formula & method & unit cell \\
\hline
Ag7.1Ge0.1P0.9S6 (cubic) & experiment & a = 10.4 Å \\
Nd0.18Sm0.18Ca0.553Sr0.087MnO3 (300 K) & experiment & a = 5.37 Å, b = 5.37 Å, c = 7.58 Å \\
Fe2TmH1.3 (cubic) & experiment & a = 7.53 Å \\
Na2CdGe2S6 (monoclinic) & experiment & c = 11.53 Å \\
Cs3AgGe4Se10(H2O)2 (tetragonal) & experiment & a = 8.96 Å, c = 16.04 Å \\
BaMgAl10O17 (P63/mmc, β-alumina type) & experiment & a = 5.64 Å \\
SmFeO3 (orthorhombic Pbnm) & experiment & a = 5.39 Å, b = 5.59 Å, c = 7.71 Å \\
Y (Im-3m, β, bcc, high-temperature phase, above 1479 C) & experiment & a = 4.08 Å \\
EuO (powder, slightly Eu-rich, nearly stoichiometric) & experiment & a = 5.14 Å \\
WO3 (powder, monoclinic) & experiment & a = 7.32 Å, b = 7.56 Å, c = 7.72 Å \\
ZnGa2S4 (tetragonal) & experiment & a = 5.27 Å, c = 10.44 Å \\
LaF3 (P63cm, Z=6 supercell, 290 K) & experiment & a = 7.19 Å \\
Pd5SnAs (palarstanide (trigonal)) & experiment & a = 7.5 Å, c = 10.34 Å \\
Cd3Mg (P63/mmc, DO19) & experiment & a = 6.23 Å, c = 5.05 Å \\
Ga2EuTe4 (orthorhombic) & experiment & a = 11.06 Å, b = 6.6 Å, c = 11 Å \\
SiV3 (Pm-3n, A15) & experiment & a = 4.73 Å \\
BiFeO3 (R3c, rhombohedral perovskite, 298 K) & experiment & a = 5.58 Å, c = 13.88 Å \\
Mg(UO2)(B2O5) & experiment & a = 9.75 Å, b = 7.32 Å, c = 7.91 Å \\
Np2O(PO4)2 (orthorhombic) & experiment & a = 7.03 Å, b = 9.02 Å, c = 12.59 Å \\
PoO2 (high-temperature tetragonal) & experiment & a = 5.45 Å, c = 8.36 Å \\
K2Zn(SO4)2(H2O)6 (Tutton's salt) & experiment & a = 9.03 Å, b = 12.18 Å, c = 6.15 Å \\
RuEu1.5Ce0.5Sr2Cu2O10 (I4/mmm, powder, Ru-1222, tetragonal, oxygen-deficient, O10-delta) & experiment & a = 3.85 Å, c = 28.72 Å \\
RhSe2 (IrSe2 structure) & experiment & a = 20.91 Å, b = 5.95 Å, c = 3.71 Å \\
Br (solid, 123 K) & experiment & a = 6.67 Å, b = 8.72 Å, c = 4.48 Å \\
Ho2SiO5 (B2/b setting, unique axis c, gamma 122.2 deg) & experiment & a = 14.35 Å, b = 10.37 Å, c = 6.71 Å \\
CdCl2 (hexagonal) & experiment & a = 3.85 Å, c = 17.46 Å \\
Na2ZnGe2S6 (monoclinic) & experiment & a = 7.26 Å \\
Cs2Pt2(NO2)2(NH3)2Br6 & experiment & a = 15.77 Å, b = 10.15 Å, c = 5.82 Å \\
La0.9Rh4Sb10.2Sn1.8 (Im-3, powder, filled skutterudite) & experiment & a = 9.26 Å \\
PtTl (P6/mmm, B35) & experiment & a = 5.61 Å, c = 4.64 Å \\
Na2BeF4 (β, olivine type) & experiment & a = 4.89 Å, b = 10.9 Å, c = 6.56 Å \\
LiCrMnO4 (spinel) & experiment & a = 8.19 Å \\